Experimental results

| composition | standard entropy [J/(mol K)], experimental |
|---|---|
| Ti (298.15 K) | 30.63 |
| ZnS (F-43m, sphalerite, 298 K) | 57.5 |
| Zn(NO3)2(H2O)6 (298 K) | 456.9 |
| Mo (298 K) | 28.77 |
| HgS (F-43m, metacinnabar, 298 K) | 88.85 |
| CrI3 (298 K) | 199.6 |
| K2CO3 (298 K) | 157.74 |
| Yb2O3 (298 K) | 133.14 |